Laboratory data

## Fe2O3 (R-3c, at 470 nm, hematite, along c)
Experimental results
reflectance: 28 %

## SiC ((0001) face, at 10200 nm, approximate)
Experimental results
reflectance: 6 %

## TlBr (at 94000 nm, residual-ray band)
Experimental results
reflectance: 28 %

## Ag3AuSe2 (at 620 nm, fischesserite)
Experimental results
reflectance: 33 %